Measured properties

- NaNO3 (200 g load, perpendicular to cleavage planes): Knoop hardness (experimental) 19 kgf/mm²
- SiO2 (0.5 kg load): Knoop hardness (experimental) 741 kgf/mm²
- B4C (298 K): Knoop hardness (experimental) 2250 kgf/mm²
- Pt (fcc): Knoop hardness (experimental) 65 kgf/mm²
- MnS ((111) face, α, along = long axis of indent, along [112], 293 K): Knoop hardness (experimental) 140 kgf/mm²
- AlN (ceramic, 298 K): Knoop hardness (experimental) 1220 kgf/mm²
- CdSe (P63mc, wurtzite): Knoop hardness (experimental) 70 kgf/mm²
- SiC (green SiC): Knoop hardness (experimental) 2740 kgf/mm²
- NaF (cubic): Knoop hardness (experimental) 60 kgf/mm²
- SiC (100 g load): Knoop hardness (experimental) 2150 kgf/mm²
- InAs (F-43m, zincblende): Knoop hardness (experimental) 430 kgf/mm²
- LaB6 (cubic): Knoop hardness (experimental) 2800 kgf/mm²
- NaCl (200 g load, along [110]): Knoop hardness (experimental) 15 kgf/mm²
- BN (cubic, abrasive grain): Knoop hardness (experimental) 4700 kgf/mm²
- Al2O3 (synthetic alumina abrasive): Knoop hardness (experimental) 2000 kgf/mm²